As measured, TiN (δ, 293 K) is found to have a thermal conductivity of 19.3 W/(m K).
As measured, B (1000 K) is found to have a thermal conductivity of 6.23 W/(m K).
As measured, Pb (293 K) is found to have a thermal conductivity of 34.6 W/(m K).
MgAl2O4 (Fd-3m, spinel, 373 K) was studied experimentally, and its thermal conductivity equals 15 W/(m K).
As measured, SiO2 (amorphous, fused quartz, 293 K) is found to have a thermal conductivity of 1.3 W/(m K).
CaCO3 (powder, precipitated filler grade) was studied experimentally, and its thermal conductivity equals 2.34 W/(m K).
Pt (commercially pure, 273 K) was studied experimentally, and its thermal conductivity equals 71 W/(m K).
KAlSi3O8 (powder, orthoclase, bulk mineral average, from water-saturated powder) was studied experimentally, and its thermal conductivity equals 2.3 W/(m K).
W (polycrystal, forged or extruded, 2478 K) was studied experimentally, and its thermal conductivity equals 104 W/(m K).
Mg (rounded value) was studied experimentally, and its thermal conductivity equals 160 W/(m K).
As measured, Si0.7Ge0.3 (film, n-type, PECVD, polycrystalline, annealed at 650 C) is found to have a thermal conductivity of 5 W/(m K).
As measured, CuInTe2 (I-42d, chalcopyrite, total, as cast, 273 K) is found to have a thermal conductivity of 4 W/(m K).
As measured, Sn (113 K) is found to have a thermal conductivity of 80.3 W/(m K).
Mg2SiO4 (ceramic, forsterite, corrected to zero porosity, 673 K) was studied experimentally, and its thermal conductivity equals 3.58 W/(m K).
Bi (173 K) was studied experimentally, and its thermal conductivity equals 11 W/(m K).
As measured, W (573 K) is found to have a thermal conductivity of 133 W/(m K).
Cu (770 K) was studied experimentally, and its thermal conductivity equals 341 W/(m K).
Mo (room temperature or 0-100 C mean) was studied experimentally, and its thermal conductivity equals 145 W/(m K).
Ti (heat-exchanger construction material) was studied experimentally, and its thermal conductivity equals 16 W/(m K).
Y (P63/mmc, hcp, longitudinal rod specimen, 811 K) was studied experimentally, and its thermal conductivity equals 19.5 W/(m K).
Al22.667O28N4 (ALON, typical composition x = 1, 300 K) was studied experimentally, and its thermal conductivity equals 12.6 W/(m K).
BAs (F-43m, zincblende, CVT-grown, sample with defects) was studied experimentally, and its thermal conductivity equals 351 W/(m K).
As measured, Mo (bcc, 773 K) is found to have a thermal conductivity of 122 W/(m K).
Gd2Zr2O7 (1073 K) was studied experimentally, and its thermal conductivity equals 1.5 W/(m K).
As measured, HfO2 (ceramic) is found to have a thermal conductivity of 1.73 W/(m K).
As measured, Al2O3 (ceramic, 99% alumina, sintered, not fully dense, 673 K) is found to have a thermal conductivity of 10.5 W/(m K).
As measured, KBr (polycrystal, pressed at 8000 atm, 83 K) is found to have a thermal conductivity of 9.2 W/(m K).
NaBi(MoO4)2 (scheelite type) was studied experimentally, and its thermal conductivity equals 3 W/(m K).
As measured, Cu (373 K) is found to have a thermal conductivity of 394 W/(m K).
As measured, ZrB2 (ceramic, hot-pressed, single value quoted for tests over this range, 295 to 2273 K) is found to have a thermal conductivity of 87 W/(m K).
As measured, TaC (face centered cubic) is found to have a thermal conductivity of 32 W/(m K).
As measured, Al (298 K) is found to have a thermal conductivity of 237.5 W/(m K).